compound, source, activation energy of diffusion [eV]
"Pb (Fm-3m, fcc, for Pb)", experimental, 1.1
"GaAs (for Zn, 873 to 1253 K)", experimental, 2.5
Ag (for Zn), experimental, 1.8
"Si (combined data cover 1100-1400 C, for Si)", experimental, 4.7